Values from experiment

compound, source, hole mobility [cm²/(V s)]
"PbTe (approximate value, 300 K)", measured, 1000
"Si (film, 1.2e+16 carriers per cm³, p-type, 1.5 um (100) heteroepitaxial film on sapphire, as deposited, Hall)", measured, 220
"CdCr2Se4 (Fd-3m, spinel, approximate, 300 K)", measured, 30
"Sb2Te3 (film, 4.2e+19 carriers per cm³, p-type, (00l)-oriented film, in the basal plane, 298 K)", measured, 100
"GaSb (film, 1e+15 carriers per cm³, highest reported, undoped p-type epilayer, 77 K)", measured, 6500
"ZnS (P63mc, wurtzite)", measured, 5
SiC (3C), measured, 45
AlSb, measured, 330